Palladium (Pd) is a metal, with no band gap. CePd2Al has no band gap: it is a metal. LaPd3 has a band gap of 0 eV. It is a metal. Lead(II) iodide has a 2.32 eV band gap.